Er (hR9, to hP4) by measurement -> transition pressure 24 GPa
Gd (hR9, to hP4) by measurement -> transition pressure 6.5 GPa
Sb (mI, incommensurate, to tI, incommensurate, 298 K) by measurement -> transition pressure 8.6 GPa
H2O (molecular, to atomic lattice) by measurement -> transition pressure 60 GPa
YbSe (Fm-3m, NaCl type, isostructural transition with valence change II to III) by measurement -> transition pressure 15 GPa
B4.3C (from disordered to higher-order distribution of polar C atoms) by measurement -> transition pressure 33.2 GPa
H2S (to metallic state) by measurement -> transition pressure 96 GPa
NaCl (Fm-3m, B1, to B2 structure, approximate, 298 K) by measurement -> transition pressure 27 GPa
InN (P63mc, wurtzite, to rock-salt) by measurement -> transition pressure 12.1 GPa
Li3N (α, to β phase, hexagonal LiN network) by measurement -> transition pressure 0.5 GPa
Tl (to fcc, 300 K) by measurement -> transition pressure 3.5 GPa
SrSe (Fm-3m, B1, to B2 (CsCl) structure) by measurement -> transition pressure 14 GPa
SrO (Fm-3m, NaCl type, to CsCl type) by measurement -> transition pressure 36 GPa
NH4I by measurement -> transition pressure 0.0549 GPa
ZnO (P63mc, wurtzite, to rock-salt structure, 298 K) by measurement -> transition pressure 9 GPa
Ho (c (cubic close-packed), to hR24) by measurement -> transition pressure 58 GPa
BaWO4 (fergusonite, to monoclinic BaWO4-II structure, 298 K) by measurement -> transition pressure 10 GPa
LiIn (Fd-3m, NaTl type, to CsCl structure) by measurement -> transition pressure 11 GPa
AlAs (F-43m, zincblende, onset on pressure increase, to NiAs structure) by measurement -> transition pressure 12 GPa
ZrSiO4 (I41/amd, zircon, to scheelite-type structure, 1173 K) by measurement -> transition pressure 12 GPa
Eu2O3 (Ia-3, C-type, to A-type hexagonal, on compression) by measurement -> transition pressure 6 GPa
UAs (Fm-3m, NaCl type, to CsCl type (coordination 6 to 8)) by measurement -> transition pressure 20 GPa
KCN (II, to III, 423 K) by measurement -> transition pressure 2.1359 GPa
HgO (I4/mmm, HgO-II, tetragonal, to NaCl structure, onset on compression) by measurement -> transition pressure 26 GPa